Measured properties

Q: What reflectance has been measured for CaWO4 (scheelite, visible light)?
A: 10 %.

Q: What reflectance has been measured for CoAsS (at 625 nm, cobaltite, natural mineral, mean value, unpolarised light)?
A: 53 %.